Laboratory data

CuRh2Se4 (Fd-3m, spinel) by measurement -> superconducting temperature 3.48 K
ErBa2Cu3O7 (nominal O7) by measurement -> superconducting temperature 92 K
NbC (Fm-3m, sodium chloride) by measurement -> superconducting temperature 10.5 K
W (zero field, SRD1000 reference sample) by measurement -> superconducting temperature 0.015 K
YB6 (powder) by measurement -> superconducting temperature 6 K
GdMo6S8 (R-3, Chevrel phase, rhombohedral) by measurement -> superconducting temperature 1.4 K
Nb (film, evaporated contact layer) by measurement -> superconducting temperature 8.9 K
Co4Sc5Si10 (tP38) by measurement -> superconducting temperature 5 K
La1.8Sr0.2Cu0.98Zn0.02O4 (onset, oxygen content 4-y) by measurement -> superconducting temperature 19 K
Tl0.4LaSrCu1.6O5 (P4/mmm, ceramic, TlBa2CuO5 type, zero resistance, nominal composition, minor second phase) by measurement -> superconducting temperature 22 K
HgBa2Ca2Cu3O8 (zero resistance, unspecified oxygen excess) by measurement -> superconducting temperature 135 K
Ta3Al (Im-3m, bcc (A2), metastable, rapidly quenched) by measurement -> superconducting temperature 1.59 K
Sr4C60 (body-centered orthorhombic) by measurement -> superconducting temperature 4 K
Rh2Sr (Fd-3m, C15, MgCu2 type Laves) by measurement -> superconducting temperature 6.2 K
Tl2CaBa2Cu2O8 (2122, pseudo-tetragonal, zero resistance, oxygen content 8+delta) by measurement -> superconducting temperature 100 K
Ba2Na6Si46 (clathrate) by measurement -> superconducting temperature 3.5 K
Sr2CuO4 by measurement -> superconducting temperature 25 K
Na0.33TaS2 by measurement -> superconducting temperature 4.7 K
YBa2Cu3O7 (ceramic, 18O gas-phase exchanged, 111 h at 950 C, near full oxygenation) by measurement -> superconducting temperature 90.4 K
LaMo6S8 (hR15) by measurement -> superconducting temperature 7.1 K
Ta3Sb (Pm-3n, A15) by measurement -> superconducting temperature 0.7 K
Cd0.17Tl0.83 by measurement -> superconducting temperature 2.3 K
Pb (bulk) by measurement -> superconducting temperature 7.18 K
PdTe2 by measurement -> superconducting temperature 1.7 K
HgBa2Ca2Cu3O8 (zero-resistance temperature, oxygen content nominal) by measurement -> superconducting temperature 130 K
Mo0.16Ti0.84 by measurement -> superconducting temperature 4.18 K
La1.85Sr0.15Cu0.975Ni0.025O4 (resistive midpoint, nominal oxygen content) by measurement -> superconducting temperature 22.6 K
NbOs2 (I-43m, A12) by measurement -> superconducting temperature 2.52 K
La3Te4 (I-43d, Th3P4 type) by measurement -> superconducting temperature 5.3 K
LaMo6Se8 (Chevrel, PbMo6S8 type) by measurement -> superconducting temperature 11.4 K
Mg44.1Zn41.0Al14.9 (icosahedral quasicrystal, approximate, bulk superconductivity) by measurement -> superconducting temperature 0.05 K
Na2CsC60 (fcc, sample No. 2, nominal composition) by measurement -> superconducting temperature 14 K